Measured properties

[experimental] InSn4 (A_f): unit cell = a = 3.205 Å, c = 2.995 Å
[experimental] SrOs4Sb12 (Im-3, filled skutterudite): unit cell = a = 9.322 Å
[experimental] Tl5Sb5As8S22 (rebulite): unit cell = a = 17.441 Å, b = 7.363 Å, c = 32.052 Å
[experimental] SiO2 (low (α) tridymite, monoclinic): unit cell = a = 18.54 Å, b = 5.01 Å, c = 25.79 Å